Values from experiment

As measured, SiO2 (P42/mnm, stishovite (rutile structure), isotropic average, 298 K) is found to have a shear modulus of 220 GPa.
As measured, H2O (P63/mmc, ice Ih, 257 K) is found to have a shear modulus of 3.52 GPa.
As measured, CaF2 (fluorite, Voigt-Reuss-Hill average, 298 K) is found to have a shear modulus of 42.4 GPa.
Al2O3 (ceramic, translucent alumina, commercial grade) was studied experimentally, and its shear modulus equals 162 GPa.
TiC0.97 (Fm-3m, rock-salt, average from single-crystal elastic constants, 300 K) was studied experimentally, and its shear modulus equals 193 GPa.
Mg0.8Fe0.2SiO3 (orthorhombic pyroxene, isotropic average, 298 K) was studied experimentally, and its shear modulus equals 75.2 GPa.
As measured, Ti4AlN3 (P63/mmc) is found to have a shear modulus of 127 GPa.
As measured, Pb (298 K) is found to have a shear modulus of 8.5 GPa.
Ba (Im-3m, bcc) was studied experimentally, and its shear modulus equals 4.9 GPa.
As measured, Ru (hexagonal, 293 K) is found to have a shear modulus of 170 GPa.
Tb was studied experimentally, and its shear modulus equals 22.9 GPa.
MgO (cubic) was studied experimentally, and its shear modulus equals 117 GPa.